Measured properties

According to lab measurements, SiO2 (coesite, 298 K) has an elastic constant C23 of 36 GPa. In the laboratory, GdAlO3 (orthorhombic perovskite, orthorhombic axes, Pbnm setting) shows an elastic constant C23 of 126 GPa.